Reported measurements

| composition | density [g/cm³], experimental |
|---|---|
| LiH (7Li isotope, 298 K) | 0.778 |
| HCl (rhombic, 81 K) | 1.507 |
| KAl3Si3O10(OH)2 (muscovite, natural crystal, 298 K) | 2.79 |
| Cd(PO3)2 (orthorhombic) | 3.88 |
| Ho2O3 | 8.35 |
| Mg(ClO4)2(NH3)6 (cubic, 293 K) | 1.41 |
| P (white (yellow) phosphorus) | 1.84 |
| Cr0.2Mn0.2Fe0.4Ni0.2 (polycrystal, fcc) | 7.902 |